Experimental results

Experiment gives NdOCl (P4/nmm, PbFCl type, 298 K) a unit cell of a = 4.025 Å, c = 6.775 Å.